{"formula": "K2Mn2(SO4)3 (at 450-650 nm)", "source": "measured", "refractive index": 1.62}
{"formula": "MgAl2O4 (at 589 nm, spinel, depends strongly on impurities)", "source": "measured", "refractive index": 1.727}
{"formula": "RbMnCl3 (P63/mmc, at 605 nm, hexagonal, in the basal plane)", "source": "measured", "refractive index": 1.6898}
{"formula": "LiF (at 120 nm)", "source": "measured", "refractive index": 1.64}
{"formula": "MnOOH (at 589 nm, manganite (γ), middle principal value)", "source": "measured", "refractive index": 2.25}
{"formula": "HgS (cinnabar, red light, in the basal plane)", "source": "measured", "refractive index": 2.854}
{"formula": "TlI (Pm-3m, at 589 nm, CsCl type, approximate)", "source": "measured", "refractive index": 2.78}
{"formula": "KCl (at 1500 nm, 293 K)", "source": "measured", "refractive index": 1.4769}
{"formula": "BaF2 (typical value)", "source": "measured", "refractive index": 1.42}
{"formula": "K3Cu3FeO2(SO4)4 (at 589 nm, klyuchevskite, middle principal value)", "source": "measured", "refractive index": 1.55}
{"formula": "InSb (at 1550 nm, 298 K)", "source": "measured", "refractive index": 4.08}
{"formula": "MgAl2(SO4)4(H2O)22 (P2, at 589 nm, pickeringite, least principal value)", "source": "measured", "refractive index": 1.475}
{"formula": "Na3AsO4(H2O)12 (at 589 nm, least principal value)", "source": "measured", "refractive index": 1.4589}
{"formula": "BaCe(CO3)2F (at 589 nm, huanghoite, natural mineral, Ce about half of the rare earths, along c)", "source": "measured", "refractive index": 1.603}
{"formula": "AlO(OH) (at 589 nm, boehmite, middle principal value)", "source": "measured", "refractive index": 1.655}
{"formula": "NH4F (P63mc, at 589 nm, wurtzite (B4), in the basal plane)", "source": "measured", "refractive index": 1.3147}
{"formula": "(H3PO4)2(H2O) (P21/c, monoclinic, white light, least principal value, 298 K)", "source": "measured", "refractive index": 1.485}
{"formula": "SiO2 (at 760 nm, quartz, right-handed circular component, light along optic axis, right-handed quartz, in the basal plane)", "source": "measured", "refractive index": 1.5391}
{"formula": "SiC (at 589 nm, hexagonal, least principal value)", "source": "measured", "refractive index": 2.648}
{"formula": "Al2O3 (at 589 nm, 6-coordinated Al, mean over crystal directions if anisotropic)", "source": "measured", "refractive index": 1.766}
{"formula": "Ba2NaNb5O15 (Cmm2, at 632.8 nm, orthorhombic tungsten bronze, greatest principal value, 303 K)", "source": "measured", "refractive index": 2.3222}
{"formula": "Ni (film, at 560 nm, approximate)", "source": "measured", "refractive index": 1.8}
{"formula": "NaPO3 (at 589 nm, hexametaphosphate (Graham's salt))", "source": "measured", "refractive index": 1.482}
{"formula": "LaF3 (film, at 600 nm)", "source": "measured", "refractive index": 1.6}
{"formula": "KCl (Fm-3m, at 10018.4 nm, sylvite, in air)", "source": "measured", "refractive index": 1.4567}
{"formula": "HAl(UO2)4(PO4)4(H2O)16 (at 589 nm, sabugalite, least principal value)", "source": "measured", "refractive index": 1.564}
{"formula": "CaB3O4(OH)3(H2O) (at 589 nm, colemanite, single value for anisotropic crystal)", "source": "measured", "refractive index": 1.59}
{"formula": "Ca10(PO4)6(CO3)(H2O) (at 589 nm, carbonate-apatite, in the basal plane)", "source": "measured", "refractive index": 1.603}
{"formula": "CaSiO3 (at 589 nm, pseudowollastonite (α), greatest principal value)", "source": "measured", "refractive index": 1.654}
{"formula": "KI (at 5000 nm)", "source": "measured", "refractive index": 1.626}
{"formula": "NH4Dy(SO4)2(H2O)4 (n_y of biaxial crystal)", "source": "measured", "refractive index": 1.555}
{"formula": "NaFe(SO4)2(H2O)6 (at 589 nm, amarillite, greatest principal value)", "source": "measured", "refractive index": 1.591}